MgO ((100) face, solid metal particles, ultrahigh vacuum, with Pd) by measurement -> work of adhesion 1.3 J/m²
TiO0.86 (liquid metal, with Cu, 1423 K) by measurement -> work of adhesion 1.7 J/m²
Al2O3 (R-3c, (0001) face, α, solid metal particles, with Ni) by measurement -> work of adhesion 0.84 J/m²
BN (cubic, liquid metal, with Ag, 1273 K) by measurement -> work of adhesion 0.16 J/m²
C (graphite, liquid metal, with Cu, 1373 K) by measurement -> work of adhesion 0.3 J/m²
MgO ((100) face, solid metal particles, ultrahigh vacuum, with Au) by measurement -> work of adhesion 0.67 J/m²
Be2C (ceramic, liquid Si, helium atmosphere, with Si, 1723 K) by measurement -> work of adhesion 1.1 J/m²
MgO ((111) face, liquid metal, from contact angle, with Pb, 873 K) by measurement -> work of adhesion 0.063 J/m²
Al2O3 (liquid metal, high vacuum or neutral gas, with Ni, 1773 K) by measurement -> work of adhesion 1.2 J/m²
SiC (ceramic, liquid metal with 4.8 at% Si, reaction-bonded SiC, with Ag, 1283 K) by measurement -> work of adhesion 0.31 J/m²
C (diamond, liquid metal, with Au, 1423 K) by measurement -> work of adhesion 0.15 J/m²
Al2O3 (R-3c, (1-102) face, α, liquid metal, high vacuum, with Cu, 1373 K) by measurement -> work of adhesion 0.59 J/m²
Al2O3 (solid metal, with Pt) by measurement -> work of adhesion 1.8 J/m²
SiC (liquid metal, with Au, 1423 K) by measurement -> work of adhesion 0.26 J/m²